Reported measurements

FeWO4 (P2/c, ferberite, natural mineral) | measured | density 7.51 g/cm³